Q: What unit cell has been measured for Co (hexagonal)?
A: a = 2.506 Å, c = 4.065 Å.